Experimental results

When Mg7Si2O8(OH)6 (Phase A, calculated from crystal structure) is measured, the density is 2.96 g/cm³.
When CaAl12O19 (hexagonal) is measured, the density is 3.79 g/cm³.
When Cu2O (Pn-3m, cuprite, printed as specific gravity) is measured, the density is 6.14 g/cm³.
When SrS (cubic, 288 K) is measured, the density is 3.7 g/cm³.
Researchers measured PbZn(VO4)(OH) (descloizite) and found that its density is 6.2 g/cm³.
When Au (approximate value, 373 K) is measured, the density is 19.3 g/cm³.
When KH2PO4 (tetragonal) is measured, the density is 2.338 g/cm³.
Researchers measured Fe3O4 (Fd-3m, magnetite, spinel, from specific gravity) and found that its density is 5.2 g/cm³.